Values from experiment

| compound | refractive index, measured |
|---|---|
| BeO (P63mc, at 589 nm, bromellite, least principal value) | 1.72 |
| AlRb(SO4)2(H2O)12 (Pa-3, at 589 nm, 293 K) | 1.457 |
| CsI (at 560 nm, Tl-doped, at emission peak) | 1.79 |
| SiO2 (at 589 nm, tridymite, pure synthetic, greatest principal value) | 1.473 |
| Na2SO3 (at 589 nm, hexagonal) | 1.565 |
| Al4O4C (at 589 nm, orthorhombic, greatest principal value) | 2.01 |
| In0.53Ga0.47As (film, at 546.1 nm) | 4.216 |
| Mn3Al2(SiO4)3 (at 589 nm) | 1.8 |
| Cu (film, at 190.7 nm) | 0.958 |
| Zn2(AsO4)OH (at 589 nm, adamite, natural, rose, Mapimi, may contain Co, greatest principal value) | 1.759 |
| GaF3 (R-3c, at 589 nm) | 1.457 |
| GaSe (at 3391.3 nm, in the basal plane) | 2.81 |
| MgSeO4(H2O)6 (at 589 nm, monoclinic, greatest principal value) | 1.491 |
| (NH4)2H2P2O7 (at 589 nm, α, orthorhombic, greatest principal value) | 1.521 |
| Ge2Sb2Te5 (amorphous, film, at 650 nm) | 4.5 |
| Pt(NH3)2(NO2)2 (isomer with NH3 trans to NO2, least principal value) | 1.712 |
| Mg0.4Fe1.6SiO4 (Pnma, at 589 nm, olivine, least principal value) | 1.789 |
| Cu (at 589 nm) | 0.641 |
| Mg2SiO4 (at 589 nm, forsterite, mean of principal indices) | 1.65 |
| MoS2 (monolayer, at 630 nm) | 4.3707 |
| CdTe (mid-IR optics) | 2.7 |
| Mg5(SiO4)2F2 (P21/c, at 589 nm, chondrodite, synthetic, greatest principal value) | 1.612 |
| SbSI (at 633 nm, paraelectric, along b, 295 K) | 3.63 |
| ZnTe (at 300000 nm, printed as square root of permittivity) | 3.18 |
| CaAl3(PO4)(SO4)(OH)6 (R-3m, at 589 nm, woodhouseite, in the basal plane) | 1.636 |
| ZnFe4(SO4)6(OH)2(H2O)18 (at 589 nm, zincocopiapite, least principal value) | 1.534 |
| NaN(CN)2 (at 589 nm, middle principal value) | 1.489 |
| HgTe (F-43m, zincblende, 300 K) | 3.9 |
| Na3Ce2(CO3)4F (at 589 nm, in the basal plane) | 1.728 |
| Al2SiO5 (at 589 nm, kyanite, Cr-bearing, greatest principal value) | 1.731 |
| Na2B4O7(H2O)10 (C2/c, at 589 nm, borax, middle principal value) | 1.4687 |
| LiNdP4O12 (C2/c, monoclinic, middle principal value) | 1.6125 |